compound, source, density [g/cm³]
La (printed as specific gravity), experimental, 6.166
MgO (1473 K), experimental, 3.412
KCNS (orthorhombic), experimental, 1.89
Fe3O4 (given as specific gravity), experimental, 5.2
"LiB3O5 (Pna21, orthorhombic)", experimental, 2.475
"Na (approximate average value, 277 K)", experimental, 0.97
"NaFePO4 (Pnma, maricite)", experimental, 3.66
"Al2SiO5 (P-1, kyanite)", experimental, 3.56